## MgF2 (in the basal plane, 600 K)
Measured results
linear thermal expansion coefficient: 12.59 10⁻⁶/K

## MgTi2O5 (along a)
Measured results
linear thermal expansion coefficient: 2.3 10⁻⁶/K

## Sc
Measured results
linear thermal expansion coefficient: 10.2 10⁻⁶/K

## SiO2 (amorphous, fused silica, SRM 739L3, 293 K)
Measured results
linear thermal expansion coefficient: 0.48 10⁻⁶/K

## Eu2O3 (ceramic, hot-pressed, 95% dense, probably monoclinic, 303 to 1073 K)
Measured results
linear thermal expansion coefficient: 10.5 10⁻⁶/K

## PbTe (powder, smoothed fit to measured a(T), 80 K)
Measured results
linear thermal expansion coefficient: 16.9 10⁻⁶/K

## V3Si (Pm-3n, A15, 293 K)
Measured results
linear thermal expansion coefficient: 7.5 10⁻⁶/K

## Pd3Sn (700 K)
Measured results
linear thermal expansion coefficient: 14 10⁻⁶/K

## Si (700 K)
Measured results
linear thermal expansion coefficient: 4.1 10⁻⁶/K

## Fe0.632Ni0.301Co0.068 (austenitic, slowly cooled from 1095 C, composition converted from wt%, 303 to 373 K)
Measured results
linear thermal expansion coefficient: 0.69 10⁻⁶/K

## NiAl (Pm-3m, B2 (CsCl type))
Measured results
linear thermal expansion coefficient: 15.1 10⁻⁶/K

## C (Fd-3m, diamond, 323 K)
Measured results
linear thermal expansion coefficient: 1.32 10⁻⁶/K

## SrCeO3 (298 to 1000 K)
Measured results
linear thermal expansion coefficient: 11.1 10⁻⁶/K

## Ti2AlN (211 MAX phase, along a)
Measured results
linear thermal expansion coefficient: 8.6 10⁻⁶/K

## Al2O3 (ceramic, 99.6% pure, 298 to 873 K)
Measured results
linear thermal expansion coefficient: 7.1 10⁻⁶/K

## W (polycrystal, forged or extruded, 298 K)
Measured results
linear thermal expansion coefficient: 4.5 10⁻⁶/K

## SiO2 (amorphous, film, thermally grown oxide, approximate)
Measured results
linear thermal expansion coefficient: 0.5 10⁻⁶/K

## Zn (commercial purity)
Measured results
linear thermal expansion coefficient: 32.4 10⁻⁶/K

## Gd2SiO5 (monoclinic P, along a)
Measured results
linear thermal expansion coefficient: 4.8 10⁻⁶/K

## Au0.198Pt0.802 (composition converted from wt%, 673 K)
Measured results
linear thermal expansion coefficient: 10.06 10⁻⁶/K

## Al6Si2O13 (ceramic, mullite)
Measured results
linear thermal expansion coefficient: 4.4 10⁻⁶/K

## ZrSiO4 (I41/amd, zircon, along c)
Measured results
linear thermal expansion coefficient: 6.2 10⁻⁶/K

## LiH (Fm-3m, NaCl type)
Measured results
linear thermal expansion coefficient: 36 10⁻⁶/K

## Ti (298 to 573 K)
Measured results
linear thermal expansion coefficient: 9.4 10⁻⁶/K

## SrFe0.5Co0.5O3 (oxygen content 3-delta, 800 to 1100 K)
Measured results
linear thermal expansion coefficient: 33 10⁻⁶/K

## GeS3 (amorphous)
Measured results
linear thermal expansion coefficient: 25 10⁻⁶/K

## BeO (polycrystal, 298 to 1273 K)
Measured results
linear thermal expansion coefficient: 9.03 10⁻⁶/K

## CsI (traces of 0.01% Na, 0.05% Rb)
Measured results
linear thermal expansion coefficient: 48.6 10⁻⁶/K

## SiC (ceramic, hot-pressed with sintering aids, near fully dense, 293 to 1273 K)
Measured results
linear thermal expansion coefficient: 4.6 10⁻⁶/K

## LiNbO3 (linear term of quadratic expansion, along c)
Measured results
linear thermal expansion coefficient: 7.5 10⁻⁶/K

## LaMgAl11O19
Measured results
linear thermal expansion coefficient: 10 10⁻⁶/K

## HfW2O8 (ceramic, β)
Measured results
linear thermal expansion coefficient: -10.09 10⁻⁶/K